{"formula": "As4S4", "source": "measured", "melting point [°C]": 321}
{"formula": "IF5", "source": "measured", "melting point [°C]": 9.6}
{"formula": "Na2Si2O5 (high-temperature form)", "source": "measured", "melting point [°C]": 874}
{"formula": "SiO2 (β-tridymite)", "source": "measured", "melting point [°C]": 1670}
{"formula": "Te (form stable at room temperature)", "source": "measured", "melting point [°C]": 452}
{"formula": "Tl2LaCl5 (incongruent, 3% Ce-doped)", "source": "measured", "melting point [°C]": 520}
{"formula": "TiAl (solidus)", "source": "measured", "melting point [°C]": 1460}
{"formula": "SeCl4", "source": "measured", "melting point [°C]": 305}